{"formula": "GaN (P63mc, wurtzite)", "source": "measured", "unit cell": "a = 3.18 Å, c = 5.166 Å"}
{"formula": "UO2 (cubic, oxide formed on uranium at 140 C)", "source": "measured", "unit cell": "a = 5.46 Å"}
{"formula": "Yb (bcc, 1071 K)", "source": "measured", "unit cell": "a = 4.44 Å"}
{"formula": "Na3.40Ca2.60AlSb4 (hexagonal, 200 K)", "source": "measured", "unit cell": "a = 10.012 Å, c = 7.604 Å"}